Measured properties

Measurements on Rb9O2 (incongruent, peritectic decomposition to Rb2O, approximate) yield a melting point of 308 K.